Values from experiment

compound, source, standard entropy [cal/(mol K)]
FeSe1.14 (298 K), measured, 20.95
Li (298.15 K), measured, 6.777
ZrC (298.15 K), measured, 7.96
K2B8O13 (298 K), measured, 70.2
Ca(NO3)2(H2O)2 (298 K), measured, 64.3
CuFeS2 (298 K), measured, 29.87
Tm (298.15 K), measured, 17.37
BaSO4 (298 K), measured, 32